Values from experiment

formula, source, thermal conductivity [W/(m K)]
"Ce0.1Co4Sb12 (1.9e+20 carriers per cm³, filled skutterudite, nominal filling, 4.7% void occupancy found)", experimental, 4
"ZrSiO4 (zircon, 1273 K)", experimental, 3.3
"BeB2 (ceramic, pressed and sintered, 298 K)", experimental, 36
"Al2O3 (ceramic, 99.1-99.6% pure, density 3.90-3.95 g/cm3)", experimental, 30
"Al2O3 (ceramic, purity 99-99.7%)", experimental, 30
Al (373 K), experimental, 218
"TiO2 (polycrystal, listed density 4157 kg/m3, 400 K)", experimental, 7
"Cu0.805Zn0.195 (α (fcc), 80-20 brass by weight, 473 K)", experimental, 168